Reported measurements

By experiment, one obtains for Ge2H6 (approximate) a melting point of -109 °C.

Measurements on MnB2 (hexagonal) yield a melting point of 1988 °C.

By experiment, one obtains for Al2O3 (R-3c, α, corundum) a melting point of 2045 °C.

By experiment, one obtains for NH2OH (solid) a melting point of 32 °C.